Y2Co14B (site 4c, for Co, 4.2 K) by measurement -> hyperfine field 186 kOe
Ni0.4Fe2.6O4 (Fd-3m, polycrystal, spinel, B (octahedral) site, for Fe, 298 K) by measurement -> hyperfine field 470 kOe
Fe2Ti (P63/mmc, MgZn2 type, at liquid air temperature, for Fe) by measurement -> hyperfine field 71 kOe
CuFe2O4 (tetragonal, tetrahedral A site, for Fe, 300 K) by measurement -> hyperfine field 478 kOe
MnF2 (near 0 K, for Mn) by measurement -> hyperfine field 650 kOe
Fe5C2 (powder, χ-carbide, site I, phase in used catalyst, for Fe, 77 K) by measurement -> hyperfine field 196 kOe
EuFeO3 (for Fe, 85 K) by measurement -> hyperfine field 555 kOe
Ho0.19Lu0.81 (low temperature, in 37.2 kOe applied field, for Lu) by measurement -> hyperfine field 22 kOe
La0.5Sr0.5FeO3 (perovskite, mixed-valence site, isomer shift 0.00 mm/s, for Fe, 4.2 K) by measurement -> hyperfine field 262 kOe
Fe79P13B8 (amorphous, average over field distribution, for Fe, 300 K) by measurement -> hyperfine field 247 kOe
Sr2Fe1.04Ru0.96O6 (Pnma, polycrystal, dilute Sn probe, average of very wide distribution, for Sn, 4.2 K) by measurement -> hyperfine field 115 kOe
Fe3C (Pnma, cementite (θ), extracted from tempered Fe-C-Si alloy, for Fe, 298 K) by measurement -> hyperfine field 208 kOe
Y2.6Ca0.4Fe4.8V0.2O12 (garnet, tetrahedral site, centre of gravity of line, for V, 4.2 K) by measurement -> hyperfine field 8.5 kOe
Fe (α, α-Fe component in 100C6 steel matrix, for Fe) by measurement -> hyperfine field 331 kOe
Fe2.83O4 (Fe2+ B site, for Fe, 77 K) by measurement -> hyperfine field 503 kOe
Au0.843Fe0.157 (approximate average, infinite-cluster subspectrum, as-quenched, for Fe, 62 K) by measurement -> hyperfine field 192 kOe
Fe2B (for Fe, 300 K) by measurement -> hyperfine field 242 kOe
Y(Mn0.7Fe0.3)12 (I4/mmm, 8j site, for Fe, 78 K) by measurement -> hyperfine field 37 kOe
Co2VGa (Co site, low temperature, for Co) by measurement -> hyperfine field 15 kOe
Fe3O4 (magnetite, smaller-field sextet, natural magnetite in fault gouge, for Fe) by measurement -> hyperfine field 455 kOe
FeF3 (amorphous, film, mean of distribution, for Fe, 4.2 K) by measurement -> hyperfine field 560 kOe
TbFe2H4 (Fd-3m, C15, for H, 70 K) by measurement -> hyperfine field 14.9 kOe
Y3Fe4.57Cr0.43O12 (polycrystal, garnet, Cr3+ on octahedral (16a) site, for Cr, 4.2 K) by measurement -> hyperfine field 327 kOe
LiFeO2 (β (Q_II), tetragonal, for Fe, 6.5 K) by measurement -> hyperfine field 480 kOe
Rh2MnSn (Fm-3m, L2_1 Heusler, dilute Cd impurity at Sn site, for Cd, 373 K) by measurement -> hyperfine field 33 kOe
Co (dilute Cu solute in Co host, for Cu, 282 K) by measurement -> hyperfine field 157 kOe
Fe0.918C0.082 (martensite, Fe with second-neighbour C, virgin martensite, for Fe, 80 K) by measurement -> hyperfine field 334 kOe
Eu2PdSi3 (powder, R1 site, for Eu, 2 K) by measurement -> hyperfine field 414 kOe
Fe0.88Ru0.12 (Im-3m, film, bcc, average of distribution, sputter-deposited, for Fe, 290 K) by measurement -> hyperfine field 315 kOe
K2FeO4 (for Fe, 1.6 K) by measurement -> hyperfine field 142 kOe
Co2MnSi (Heusler, at dilute Sn-119 impurity, for Sn) by measurement -> hyperfine field 16 kOe
Fe2O3 (film, β, d site, for Fe, 80 K) by measurement -> hyperfine field 355 kOe